WSe2 (bulk, along c) by measurement -> thermal conductivity 2 W/(m K)
Ba7.81Ga15.72Si29.83 (6.3e+21 carriers per cm³, 298 K) by measurement -> thermal conductivity 1.9 W/(m K)
SiC (ceramic, sintered, then hot isostatically pressed, 1273 K) by measurement -> thermal conductivity 45 W/(m K)
Mg3Sb2 (300 K) by measurement -> thermal conductivity 1.4 W/(m K)
Bi2Te3 (250 K) by measurement -> thermal conductivity 1.85 W/(m K)
Fe (polycrystal, coarse-grained, grain size 10^6 um2, 80 K) by measurement -> thermal conductivity 184 W/(m K)
Mo (673 K) by measurement -> thermal conductivity 125 W/(m K)
SiO2 (amorphous) by measurement -> thermal conductivity 1.38 W/(m K)
Ge (293 K) by measurement -> thermal conductivity 62 W/(m K)
GaAs (cubic, 298 K) by measurement -> thermal conductivity 41.8 W/(m K)
Cr (298 K) by measurement -> thermal conductivity 92 W/(m K)
W (bcc, 1273 K) by measurement -> thermal conductivity 112.5 W/(m K)
Be (before neutron irradiation) by measurement -> thermal conductivity 200 W/(m K)
Al2O3 (R-3c, corundum (α), along 60 deg to c, 673 K) by measurement -> thermal conductivity 12 W/(m K)
Al2O3 (ceramic, 298 K) by measurement -> thermal conductivity 24 W/(m K)
ThO2 (293 K) by measurement -> thermal conductivity 10.1 W/(m K)
TiO2 (approximate value, 673 K) by measurement -> thermal conductivity 3.8 W/(m K)
KCl (from smoothed fit to data, 120 K) by measurement -> thermal conductivity 19.845 W/(m K)
Al2O3 (R-3c, sapphire, 298 K) by measurement -> thermal conductivity 41 W/(m K)
Si3N4 (ceramic, textured, beta-seeded, perpendicular to tape-casting direction) by measurement -> thermal conductivity 52 W/(m K)
Pt (573 K) by measurement -> thermal conductivity 72 W/(m K)
Be3Al2Si6O18 (P6/mcc, beryl, natural aquamarine, along a, 366 K) by measurement -> thermal conductivity 4.36 W/(m K)
U (α, 298 K) by measurement -> thermal conductivity 27 W/(m K)
Bi2Te2.7Se0.3 (polycrystal, n-type, as-pressed fine-grained, parallel to press direction) by measurement -> thermal conductivity 0.92 W/(m K)
KI (typical, depends on purity and specimen size, 1 K) by measurement -> thermal conductivity 100 W/(m K)
Bi (333 K) by measurement -> thermal conductivity 7.62 W/(m K)
LaRhO3 (polycrystal, GdFeO3 type, 300 K) by measurement -> thermal conductivity 1.5 W/(m K)
CoSb3 (Im-3, skutterudite, lattice part, approximate) by measurement -> thermal conductivity 10 W/(m K)
Fe (bcc, 293 K) by measurement -> thermal conductivity 75.3 W/(m K)
N2 (Pa-3, α, 20 K) by measurement -> thermal conductivity 0.4 W/(m K)
Rh (1273 K) by measurement -> thermal conductivity 113 W/(m K)
Ir (173 K) by measurement -> thermal conductivity 156.9 W/(m K)